{"formula": "Ag26I18W4O16 (for Ag)", "source": "experimental", "activation energy of ionic conduction [eV]": 0.16}